{"formula": "Ge", "source": "experimental", "zone-centre LO phonon [cm⁻¹]": 302.6}